FeS (F-43m, cubic B3, orthorhombic below TN) | measured | Néel temperature 238 K
O2 (α, monoclinic) | measured | Néel temperature 24 K
Mn3CoN (perovskite) | measured | Néel temperature 252 K
LaSrCoO3H0.7 (powder, orthorhombic layered perovskite) | measured | Néel temperature 380 K
GdH2 (fcc) | measured | Néel temperature 21 K
LaMnO3 | measured | Néel temperature 150 K
Cr97.855Fe2.145 (2.3 wt% Fe) | measured | Néel temperature 260 K
NiO (fcc Ni lattice) | measured | Néel temperature 525 K
UPt3 (approximate; small-moment order, finite correlation length) | measured | Néel temperature 5 K
YbRh2Si2 (I4/mmm, approximate, zero field, 29Si-enriched) | measured | Néel temperature 0.08 K
CsNiCl3 | measured | Néel temperature 4.36 K
CoO (Fm-3m, rock salt) | measured | Néel temperature 290 K